Values from experiment

## Cu (for H, 470 to 1200 K)
Experimental results
diffusion prefactor D0: 0.0066 cm²/s

## Fe (Im-3m, ferrite (bcc), for Ti)
Experimental results
diffusion prefactor D0: 3.15 cm²/s